Experimental results

## La0.88Ce0.12MnO3 (ceramic, orthorhombic perovskite, direct gap, UV-visible absorption)
Measured results
optical gap: 2.11 eV

## ZnO (P63mc, film, 5.8e+19 carriers per cm³, wurtzite, direct, 0.1 at.% F-doped, n-type, band-filling shifted, Tauc plot)
Measured results
optical gap: 3.3 eV

## Fe2TiO5 (powder, heat treated at 1200 C, UV-Vis absorption cut-off)
Measured results
optical gap: 1.73 eV

## ZnO (film, sputtered, highest oxygen content in plasma gas, Tauc plot)
Measured results
optical gap: 3.19 eV

## Ge2Sb2Te5 (film, fcc, approximate, from dispersion fit, highly conducting p-type, ellipsometry and optical absorption)
Measured results
optical gap: 0.5 eV

## Ge0.07GaN (P63mc, film, 3.2e+15 carriers per cm³, wurtzite, direct, n-type, sputtered at 90 W, nominal composition, UV-Vis absorption, 298 K)
Measured results
optical gap: 3.14 eV

## Fe0.1Ti0.9O1.95 (amorphous, film, metal ratio given, oxygen content from full oxidation)
Measured results
optical gap: 3.15 eV

## As2SeTe2 (amorphous, photon energy where absorption coefficient is about 8 cm-1, optical transmission, 298 K)
Measured results
optical gap: 0.83 eV

## Si (amorphous, film, hydrogenated (a-Si:H), approximate)
Measured results
optical gap: 1.8 eV

## YCuOSe (polycrystal, bulk sample)
Measured results
optical gap: 2.58 eV

## ZnO (film, direct, pulsed laser deposited, as prepared at RT, Tauc plot)
Measured results
optical gap: 3.0 eV

## CeSF (tetragonal, PbFCl type, diffuse reflectance)
Measured results
optical gap: 2.3 eV

## CdS (film, direct, co-sputtered film, Tauc plot)
Measured results
optical gap: 2.4 eV

## LiNbO3 (approximate, absorption edge at 330 nm)
Measured results
optical gap: 3.8 eV

## As2Te3 (amorphous, film, optical absorption)
Measured results
optical gap: 0.83 eV

## Se (amorphous, film, as deposited, approximate value, UV-VIS)
Measured results
optical gap: 2.2 eV

## Ti0.975Zr0.025O2 (P42/mnm, ceramic, rutile, diffuse reflectance Tauc plot)
Measured results
optical gap: 2.84 eV

## B (absorption fitted to 3/2 power law, first sample, left area, optical absorption edge fit)
Measured results
optical gap: 1.24 eV

## CsLa2Ti2NbO10 (P4/mmm, powder, Dion-Jacobson layered perovskite, direct-gap Tauc plot, slightly oxygen-deficient, UV-vis reflectance Tauc plot)
Measured results
optical gap: 3.85 eV

## WO3 (film, indirect, annealed at 600 °C, Tauc plot)
Measured results
optical gap: 2.78 eV

## TmTe (Fm-3m, optical)
Measured results
optical gap: 0.32 eV

## C (film, ion-beam deposited from 100 eV C2-, 298 K)
Measured results
optical gap: 1.44 eV

## Cu2ZnSnSe4 (Cu-poor, Cu/(Zn+Sn) 0.95, Zn/Sn 1.08; absorber in solar cell, EQE edge extrapolation)
Measured results
optical gap: 0.98 eV

## SiC (P63mc, 4H, excitonic gap, 0 K)
Measured results
optical gap: 3.27 eV